Experimental results

SrFe12O19 (powder, M-type hexagonal ferrite, 2b site, relative to 57Fe in Rh, for Fe, 298 K) | lab-measured | isomer shift 0.17 mm/s
Fe9(PO4)O8 (Fe(3) octahedral Fe(II), relative to α-iron, fit models I and II, for Fe, 292 K) | lab-measured | isomer shift 1.07 mm/s
Mg0.12Fe0.85Ca0.02SiO3 (orthopyroxene, against metallic iron, Fe2+ at M1 site, for Fe, 77 K) | lab-measured | isomer shift 1.29 mm/s
Pb3.5FeSn4Sb2S13.5 (incaite, against SnO2; octahedral Sn4+, for Sn, 298 K) | lab-measured | isomer shift 1.13 mm/s
SbF3 (powder, relative to SnO2 source, for Sb, 78 K) | lab-measured | isomer shift -14.6 mm/s
Al5Fe2 (relative to alpha-iron, converted from 57Co/Pt source, for Fe) | lab-measured | isomer shift 0.289 mm/s
Gd(Fe0.83Al0.17)12 (I4/mmm, ThMn12 type, relative to alpha-Fe; subspectrum III, tentatively 8j site, annealed, for Fe, 298 K) | lab-measured | isomer shift -0.09 mm/s
BaRuO4(H2O) (relative to Ru metal, for Ru, 4.2 K) | lab-measured | isomer shift 0.38 mm/s
SbI3 (powder, relative to SnO2 source, for Sb, 78 K) | lab-measured | isomer shift -15.9 mm/s
Fe3O4 (relative to metallic iron; sextet with 49.2 T field, for Fe) | lab-measured | isomer shift 0.3 mm/s
FeOOH (powder, goethite, against alpha-Fe at room temperature; mineral in coal, gamma-irradiated 284 Gy, for Fe, 90 K) | lab-measured | isomer shift 0.47 mm/s
K3Fe(CN)6 (against metallic iron, for Fe, 108 K) | lab-measured | isomer shift -0.062 mm/s
FeOOH (akaganeite, relative to Fe foil, for Fe, 4.2 K) | lab-measured | isomer shift 0.499 mm/s
Fe(NH3)6Cl2 (relative to Fe metal, minor doublet component, for Fe, 80 K) | lab-measured | isomer shift 1.12 mm/s
Fe0.958C0.042 (martensite, vs alpha-Fe; Fe without nn or nnn C, for Fe, 298 K) | lab-measured | isomer shift 0.01 mm/s
SnI4 (relative to SnO2, for Sn) | lab-measured | isomer shift 1.45 mm/s
FeNb0.5W0.5O4 (intermediate-valence Fe doublet, relative to Rh matrix, for Fe, 77 K) | lab-measured | isomer shift 1.07 mm/s
AuBr3 (relative to Au/Pt source at 4.2 K, for Au, 4.2 K) | lab-measured | isomer shift 0.18 mm/s
Cu5FeS4 (bornite, relative to metallic iron, for Fe, 300 K) | lab-measured | isomer shift 0.38 mm/s
Ge0.50Te0.50 (amorphous, film, relative to 125Sb in Cu source, as-sputtered, for Te) | lab-measured | isomer shift 0.22 mm/s
Eu2(HPO4)3 (against Eu2O3, for Eu, 298 K) | lab-measured | isomer shift -0.34 mm/s
Fe0.7Si0.3 (powder, average over hyperfine field distribution, relative to alpha-Fe at room temperature, for Fe, 298 K) | lab-measured | isomer shift 0.3 mm/s
Pt0.1Fe0.9 (99 keV transition, relative to Pt metal, for Pt, 4.2 K) | lab-measured | isomer shift -1.52 mm/s
Fe2O3 (maghemite, against metallic Fe, tetrahedral A site, for Fe, 298 K) | lab-measured | isomer shift 0.24 mm/s
Sn (beta, relative to BaSnO3 source, for Sn) | lab-measured | isomer shift 2.65 mm/s
EuAu5 (relative to EuF3/SmF3, 151Eu 21.6 keV, for Eu) | lab-measured | isomer shift -10.4 mm/s
Ca2.4Ce0.6Zr2Fe2.93O12 (I41/acd, tetragonal garnet, relative to alpha-Fe, tetrahedral T2 site, for Fe) | lab-measured | isomer shift 0.195 mm/s
NH4TeF5 (against 125I/Cu, for Te, 80 K) | lab-measured | isomer shift 1.09 mm/s
K4Ru(CN)6(H2O)3 (relative to Ru metal, for Ru, 4.2 K) | lab-measured | isomer shift -0.22 mm/s
NpAl2 (relative to NpO2, for Np, 4.2 K) | lab-measured | isomer shift 6.3 mm/s
YFe0.04Co3.96B (6i site, relative to 57CoRh source, for Fe, 295 K) | lab-measured | isomer shift -0.11 mm/s
CoFeF5(H2O)2 (Fe3+ site, relative to metallic iron at RT, for Fe, 293 K) | lab-measured | isomer shift 0.48 mm/s